According to lab measurements, (H3O)4Ca2(UO2)2(PO4)4(H2O)5 (at 589 nm, pseudoautunite, middle principal value) has a refractive index of 1.568.
In the laboratory, GdOF (at 589 nm) shows a refractive index of 1.8.
In the laboratory, CuCl2(H2O)2 (at 589 nm, antofagastite, single listed index) shows a refractive index of 1.685.
In the laboratory, (NH4)3H6Al(MoO4)6(H2O)7 (at 589 nm, least principal value) shows a refractive index of 1.7.